Experimental results

Researchers measured CdS (283 K) and found that its thermal conductivity is 0.16 W/(cm K).
Researchers measured Al2SiO4F2 (topaz, natural Brazil topaz, some OH may replace F, along a, 357.4 K) and found that its thermal conductivity is 0.165 W/(cm K).
Researchers measured Pt0.7472Ir0.2528 and found that its thermal conductivity is 0.16 W/(cm K).
Researchers measured GaAs (semi-insulating, 298 K) and found that its thermal conductivity is 0.46 W/(cm K).
Researchers measured Ge (high purity, 300 K) and found that its thermal conductivity is 0.6 W/(cm K).
Researchers measured Y3Al5O12 (Nd-doped, 4.2e19 per cm3, 187 K) and found that its thermal conductivity is 0.181 W/(cm K).
When Al2O3 (sapphire, 300 K) is measured, the thermal conductivity is 0.35 W/(cm K).
Researchers measured BeO (alpha, 300 K) and found that its thermal conductivity is 2.72 W/(cm K).
Researchers measured KH2PO4 (tetragonal, along c, 301.4 K) and found that its thermal conductivity is 0.0209 W/(cm K).
Researchers measured Nb (1800 K) and found that its thermal conductivity is 0.764 W/(cm K).
When Al2O3 (α, ruby, 0.05% Cr-doped, 298 K) is measured, the thermal conductivity is 0.42 W/(cm K).
Researchers measured Al2O3 (R-3c, sapphire, 76 K) and found that its thermal conductivity is 10.9 W/(cm K).
Researchers measured Mg (purity at least 99.9%, 80 K) and found that its thermal conductivity is 1.95 W/(cm K).
Researchers measured Mo (1000 K) and found that its thermal conductivity is 1.12 W/(cm K).
Researchers measured Lu (provisional value, along c, 298.2 K) and found that its thermal conductivity is 0.232 W/(cm K).
Researchers measured LiNbO3 (hot, temperature-tuned 90° phase-matched crystal) and found that its thermal conductivity is 0.034 W/(cm K).
When ZrC (from measured diffusivity and specific heat, 1873 K) is measured, the thermal conductivity is 0.439 W/(cm K).
Researchers measured Al0.48In0.52As and found that its thermal conductivity is 0.045 W/(cm K).
Researchers measured W (Im-3m, bcc, 500 K) and found that its thermal conductivity is 1.46 W/(cm K).
When Sn (70 K) is measured, the thermal conductivity is 0.96 W/(cm K).
Researchers measured Cr (at least 99.9% pure, 1000 K) and found that its thermal conductivity is 0.653 W/(cm K).
Researchers measured Cu (76 K) and found that its thermal conductivity is 6.3 W/(cm K).
When Al2O3 (α (sapphire), approximate maximum, high purity, heat flow at 60° to c-axis, 30 K) is measured, the thermal conductivity is 200 W/(cm K).
Researchers measured Ca0.19Ba0.81TiO3 (sample density 5.28 g/cm3, 382.2 K) and found that its thermal conductivity is 0.031 W/(cm K).
Researchers measured ZnO and found that its thermal conductivity is 1.1 W/(cm K).
When Mo (at least 99.9% pure, 10 K) is measured, the thermal conductivity is 1.45 W/(cm K).
Researchers measured ZnSiAs2 (I-42d, 300 K) and found that its thermal conductivity is 0.14 W/(cm K).
Researchers measured Cu (250 K) and found that its thermal conductivity is 4.04 W/(cm K).
Researchers measured Au (573 K) and found that its thermal conductivity is 3.09 W/(cm K).
When Bi2Te3 (lattice part, optimally doped, 300 K) is measured, the thermal conductivity is 0.016 W/(cm K).
When Al2O3 (ruby, Cr-doped (ruby)) is measured, the thermal conductivity is 0.4 W/(cm K).
Researchers measured Be3Al2Si6O18 (P6/mcc, beryl, green natural crystal, along c, 613.2 K) and found that its thermal conductivity is 0.0494 W/(cm K).